{"formula": "Mo2B5 (Mo2B5 type)", "source": "measured", "unit cell": "a = 3.01 Å, c = 20.94 Å"}
{"formula": "Nb (Im-3m, bcc)", "source": "measured", "unit cell": "a = 3.3 Å"}
{"formula": "Na (bcc)", "source": "measured", "unit cell": "a = 4.22 Å"}
{"formula": "Fe2MoC (ξ, orthorhombic)", "source": "measured", "unit cell": "a = 16.28 Å, b = 10.03 Å, c = 11.32 Å"}
{"formula": "Ni(BrO3)2(H2O)6 (Pa-3, cubic)", "source": "measured", "unit cell": "a = 10.27 Å"}
{"formula": "InN (P63mc, wurtzite, 300 K)", "source": "measured", "unit cell": "a = 3.55 Å"}
{"formula": "BaZnO2 (hexagonal)", "source": "measured", "unit cell": "a = 5.93 Å, c = 6.71 Å"}
{"formula": "Co3Sn2S2 (rhombohedral, hexagonal setting)", "source": "measured", "unit cell": "c = 13.18 Å"}